Experimental results

composition, source, vacancy formation energy [eV]
"Fe (Im-3m, α, for Fe)", experimental, 2
Cu (for Cu), experimental, 1.28